Values from experiment

[measured] SiH4: melting point = -185 °C
[measured] TaC (face-centred cubic): melting point = 3800 °C
[measured] NH4Al(SO4)2(H2O)12 (Pa-3, approximate, melts in its water of crystallization): melting point = 93 °C
[measured] H2SO4(H2O)6.5: melting point = -53 °C
[measured] HNO3 (solid): melting point = -42 °C
[measured] W2C: melting point = 2780 °C
[measured] Re2O7: melting point = 301 °C
[measured] ZnCaOS (hexagonal): melting point = 1280 °C
[measured] CuInGeSe4 (incongruent): melting point = 700 °C
[measured] CaI2: melting point = 778 °C
[measured] VN: melting point = 2350 °C
[measured] Co(NO3)2(H2O)6 (monoclinic): melting point = 55 °C